| compound | bulk modulus [GPa], lab-measured |
|---|---|
| ZnS (cubic) | 77.1 |